Reported measurements

- Fe0.312Ni0.468Si0.08B0.14 (amorphous): Curie temperature (measured) 277 °C
- Fe0.895Au0.105: Curie temperature (measured) 768 °C
- Ni0.8015Fe0.1678W0.0307: Curie temperature (measured) 414 °C
- MnBi (film, approximate; phase transition occurs): Curie temperature (measured) 360 °C
- Co: Curie temperature (measured) 1160 °C
- Ni (approximate, 99.87% pure): Curie temperature (measured) 360 °C
- Co77Cr11.7Zr11.3 (amorphous): Curie temperature (measured) 360 °C
- Nd0.2Zr0.8Fe10Si2 (I4/mmm, ThMn12 type): Curie temperature (measured) 285 °C
- Mg1.2Fe1.6V0.2O4 (Fd-3m, spinel, quenched from 850 C): Curie temperature (measured) 192 °C
- Ba3Zn2Fe24O41 (Z-type hexagonal ferrite): Curie temperature (measured) 360 °C
- Pd3Fe (atomically ordered): Curie temperature (measured) 256 °C
- Li0.9Fe1.3Ti0.8O4 (ceramic, spinel): Curie temperature (measured) 231 °C
- MgFeAlO4: Curie temperature (measured) 0 °C
- (NiO)15(ZnO)34(Fe2O3)51 (ceramic): Curie temperature (measured) 70 °C
- Ni0.9883Mn0.0117 (polycrystal): Curie temperature (measured) 338 °C
- CoFe (nominal 50% Co binary alloy): Curie temperature (measured) 980 °C
- BaFe18O27 (W-type hexagonal ferrite): Curie temperature (measured) 455 °C
- Fe3O4 (magnetite, cubic): Curie temperature (measured) 578 °C
- Ni0.779Fe0.149Cu0.047Mo0.025 (4Mo-5Cu-77Ni-Fe wt%): Curie temperature (measured) 400 °C
- SrFe12O19: Curie temperature (measured) 452 °C
- Fe (α): Curie temperature (measured) 780 °C
- Ba2Mn2Fe12O22 (Y-type): Curie temperature (measured) 290 °C
- Fe2O3 (R-3c, haematite, weak ferromagnetism of canted antiferromagnet): Curie temperature (measured) 675 °C
- BiDy2Fe3.8Al1.2O12 (film, garnet): Curie temperature (measured) 110 °C
- Fe7S8: Curie temperature (measured) 300 °C
- Dy2Fe17N2.8: Curie temperature (measured) 452 °C
- CoFe2O4 (Fd-3m, powder, spinel, fine-grained, crystallites about 60 nm): Curie temperature (measured) 487 °C
- Fe3Si: Curie temperature (measured) 530 °C
- Fe14Y2B (polycrystal, tetragonal Fe14R2B, main phase in crystallized melt-spun Fe77R15B8 ribbon): Curie temperature (measured) 287 °C
- Ni0.732Fe0.118Cu0.131Mo0.019: Curie temperature (measured) 290 °C
- Ni0.776Fe0.224 (nominal 78.5% Ni by weight, quenched from 600 C): Curie temperature (measured) 600 °C
- NiFe2O4: Curie temperature (measured) 580 °C